Experimental results

[lab-measured] HoRh2Si2 (I4/mmm, ThCr2Si2 type, c-axis moment component orders; further transitions at 27.3 K and 12.1 K): Néel temperature = 29.1 K
[lab-measured] Cs2CuCl4 (tetragonal, in 0.01 T field parallel to c): Néel temperature = 9 K
[lab-measured] CuMnSb: Néel temperature = 55 K
[lab-measured] Mn2.94Ni0.06B4: Néel temperature = 370 K
[lab-measured] ErNiC2 (Amm2, CeNiC2 type): Néel temperature = 8 K
[lab-measured] LaMnO3 (Pnma, orthorhombic perovskite, A-type antiferromagnet): Néel temperature = 141 K
[lab-measured] EuMo6S8 (Chevrel phase, complex antiferromagnetic order): Néel temperature = 0.3 K
[lab-measured] NiI2: Néel temperature = 75 K
[lab-measured] Tb (helical to paramagnetic): Néel temperature = 230 K
[lab-measured] CuCl2(H2O)2: Néel temperature = 4.337 K
[lab-measured] DyAlO3 (Pnma, orthorhombic): Néel temperature = 3.5 K
[lab-measured] K3C60(NH3) (face-centered orthorhombic, approximate value): Néel temperature = 45 K
[lab-measured] TiCl2 (P-3m1, CdI2 type, suggested by susceptibility): Néel temperature = 85 K
[lab-measured] CrSb: Néel temperature = 718 K
[lab-measured] GdCo2B2C (I4/mmm, LuNi2B2C type): Néel temperature = 6 K
[lab-measured] O2 (C2/m, α, coincides with α to β structural transition): Néel temperature = 23.9 K
[lab-measured] CrSBr (Pmmn, bulk, A-type): Néel temperature = 132 K
[lab-measured] CaFe2As2 (spin-density-wave transition, coincides with structural transition, on warming): Néel temperature = 168 K
[lab-measured] Er (hexagonal): Néel temperature = 80 K
[lab-measured] CrTiNdO5 (Pbam, ordering of Nd moments): Néel temperature = 13 K
[lab-measured] K2FeF5(H2O) (C2/c): Néel temperature = 0.8 K
[lab-measured] FeTiO3 (R-3, ilmenite, approximate): Néel temperature = 57 K
[lab-measured] RbNiBr3: Néel temperature = 23 K
[lab-measured] GdCrO3 (perovskite): Néel temperature = 170 K
[lab-measured] TbH2: Néel temperature = 17 K
[lab-measured] ErCo4B4: Néel temperature = 0.32 K
[lab-measured] Ce2Sb: Néel temperature = 9.5 K
[lab-measured] HoCrO3 (Cr sublattice order, canted with weak ferromagnetism): Néel temperature = 140 K
[lab-measured] GdMnO3 (orthorhombic, ordering of Gd moments, below Mn ordering, for Gd): Néel temperature = 8.2 K
[lab-measured] YbFe2O4: Néel temperature = 200 K
[lab-measured] HoCrO3 (perovskite): Néel temperature = 141 K
[lab-measured] MnVO3 (ilmenite type, triclinic (I)): Néel temperature = 70 K